In the laboratory, TiO2 (P42/mnm, rutile) shows a density of 4.253 g/cm³.
According to lab measurements, K2Ba4Ti4Al2Si10O36(H2O)6 (jonesite) has a density of 3.25 g/cm³.